Values from experiment

| composition | heat of adsorption [eV], measured |
|---|---|
| Re (polycrystal, per positive ion, desorbed as ion, low coverage, for Na+) | 2.75 |